Experimental results

Q: What thermal conductivity has been measured for Be (P63/mmc, hcp, 297 K)?
A: 1.93 W/(cm K).

Task: give the experimental result for W (2000 K).
Answer: thermal conductivity 0.991 W/(cm K)

Q: What thermal conductivity has been measured for Al2O3 (probably bulk crystalline value)?
A: 0.3 W/(cm K).

Task: give the experimental result for Ni (573 K).
Answer: thermal conductivity 0.72 W/(cm K)

Task: give the experimental result for C (graphite, pyrolytic graphite, in the basal plane, 1300 K).
Answer: thermal conductivity 4 W/(cm K)

Task: give the experimental result for GaSb (165 K).
Answer: thermal conductivity 0.76 W/(cm K)

Task: give the experimental result for TiO2 (P42/mnm, ceramic, rutile).
Answer: thermal conductivity 0.05 W/(cm K)

Task: give the experimental result for Al2O3 (R-3c, ceramic, corundum, 99.9% pure, 15-45 um grains, 673 K).
Answer: thermal conductivity 0.13 W/(cm K)

Task: give the experimental result for Ce2S3 (resolidified from melt, 1273 K).
Answer: thermal conductivity 0.011 W/(cm K)

Q: What thermal conductivity has been measured for Ce (4.2 K)?
A: 0.0048 W/(cm K).

Task: give the experimental result for Au (practically constant over the range, 100 to 1000 K).
Answer: thermal conductivity 2.9 W/(cm K)

Task: give the experimental result for Pt0.747Ir0.253.
Answer: thermal conductivity 0.164 W/(cm K)

Q: What thermal conductivity has been measured for Bi (R-3m, A7, 291 K)?
A: 0.081 W/(cm K).

Task: give the experimental result for Si (diamond, 290 K).
Answer: thermal conductivity 1.42 W/(cm K)

Task: give the experimental result for ZnSO4(H2O)7 (doped with 0.25 wt% FeSO4.7H2O, first cooling run, 6 K).
Answer: thermal conductivity 1.268 W/(cm K)

Task: give the experimental result for B4C (1000 K).
Answer: thermal conductivity 0.15 W/(cm K)

Task: give the experimental result for PbS (Fm-3m, rock-salt, 300 K).
Answer: thermal conductivity 0.02 W/(cm K)

Q: What thermal conductivity has been measured for C (diamond, CVD-deposited)?
A: 13 W/(cm K).

Q: What thermal conductivity has been measured for Mg (high-purity specimen, 300 K)?
A: 1.56 W/(cm K).

Task: give the experimental result for Y3Fe5O12 (specimen cross-section 0.63 mm2, no applied field, along [130], 1.5 K).
Answer: thermal conductivity 0.006 W/(cm K)

Task: give the experimental result for Fe (purity at least 99.9%, 1200 K).
Answer: thermal conductivity 0.282 W/(cm K)

Q: What thermal conductivity has been measured for Si (Au-doped, 293 K)?
A: 1.4 W/(cm K).

Task: give the experimental result for Ti (α (hexagonal)).
Answer: thermal conductivity 0.15 W/(cm K)

Q: What thermal conductivity has been measured for LiF (74 K)?
A: 1.6 W/(cm K).

Q: What thermal conductivity has been measured for W (99.99+% pure, 1500 K)?
A: 1.09 W/(cm K).

Q: What thermal conductivity has been measured for Mg (70 K)?
A: 2.23 W/(cm K).